How wide is the band gap in Cs2BiAgCl6? It's around 2.77 eV. Ag2SnSe3's band gap is 0.81 eV.